Nb2B5 has a band gap of 0 eV. It is a metal.

Nb3Se5Cl7 (Eg = 1.49 eV) is a semiconductor.